[lab-measured] EuFe1.9Co0.1As2 (ordering of Eu2+ moments): Néel temperature = 15 K
[lab-measured] CoI2 (P-3m1, CdI2 type, upper of two magnetic transitions): Néel temperature = 11 K